[lab-measured] Ca(PO3)2 (amorphous, glass, below glass transition, heated at 5 K/min): linear thermal expansion coefficient = 11 10⁻⁶/K
[lab-measured] BeO: linear thermal expansion coefficient = 4.1 10⁻⁶/K
[lab-measured] Te (hexagonal, in the basal plane, 300 K): linear thermal expansion coefficient = 27 10⁻⁶/K
[lab-measured] Pr (673 K): linear thermal expansion coefficient = 6.8 10⁻⁶/K
[lab-measured] Ti (polycrystal, commercial purity (JIS grade 2, TP340)): linear thermal expansion coefficient = 8.4 10⁻⁶/K
[lab-measured] SiO2 (ceramic, α quartz, mean up to the stated temperature): linear thermal expansion coefficient = 22 10⁻⁶/K
[lab-measured] Cr2O3 (ceramic): linear thermal expansion coefficient = 5.4 10⁻⁶/K
[lab-measured] U (α, 300 K): linear thermal expansion coefficient = 13 10⁻⁶/K
[lab-measured] C (graphite, along c, 1273 to 2073 K): linear thermal expansion coefficient = 28 10⁻⁶/K
[lab-measured] SiC: linear thermal expansion coefficient = 3.3 10⁻⁶/K
[lab-measured] UO2: linear thermal expansion coefficient = 9.5 10⁻⁶/K
[lab-measured] AgGaS2 (tetragonal, along c): linear thermal expansion coefficient = -19 10⁻⁶/K
[lab-measured] La0.6Sr0.4CoO3 (oxygen content 3-delta): linear thermal expansion coefficient = 23 10⁻⁶/K
[lab-measured] Al (293 to 773 K): linear thermal expansion coefficient = 28 10⁻⁶/K
[lab-measured] Fe (fcc, 1189 to 1661 K): linear thermal expansion coefficient = 23 10⁻⁶/K
[lab-measured] Mn3O4 (spinel, listed for 800 °C): linear thermal expansion coefficient = 8.8 10⁻⁶/K